Values from experiment

| compound | unit cell, measured |
|---|---|
| TlBa2Ca2Cu3O9 (Tl1223, oxygen-deficient) | a = 3.849 Å, c = 15.95 Å |